Researchers measured KF (initial density of shock specimen) and found that its density is 2.49 g/cm³.

When Na2Sr3Zr(CO3)6(H2O)3 (weloganite) is measured, the density is 3.2 g/cm³.

Researchers measured HgAl2Te4 (I-4) and found that its density is 5.7 g/cm³.

Researchers measured ZnS (α, hexagonal) and found that its density is 3.98 g/cm³.

Researchers measured NaVSe2 (R-3m, type II, NaCrS2 type, X-ray density, 300 K) and found that its density is 4.63 g/cm³.

When CaWO4 (I41/a, scheelite, specific gravity of gem mineral) is measured, the density is 6.12 g/cm³.

When SiI4 (Pa-3, cubic) is measured, the density is 4.12 g/cm³.

Researchers measured Si3N4 (theoretical density) and found that its density is 3.19 g/cm³.

When PbTiO3 (tetragonal) is measured, the density is 7.999 g/cm³.

Researchers measured CsIO4 (probably form II) and found that its density is 4.25 g/cm³.

When SeBr4 is measured, the density is 3.97 g/cm³.

When Pb5(VO4)3Cl (P63/m, vanadinite, measured specific gravity) is measured, the density is 6.88 g/cm³.

Researchers measured InN (298 K) and found that its density is 6.81 g/cm³.

Researchers measured SnI4(S8)2 (orthorhombic, directly measured density) and found that its density is 2.8 g/cm³.

When Al2SiO5 (andalusite, specific gravity) is measured, the density is 3.2 g/cm³.

When H2SeO4(H2O) (listed as specific gravity, 288 K) is measured, the density is 2.627 g/cm³.